Laboratory data

PuS (intrinsic range, from transport measurements, 425 to 700 K) by measurement -> band gap 0.24 eV
CdSe (P63mc, wurtzite, direct) by measurement -> band gap 1.84 eV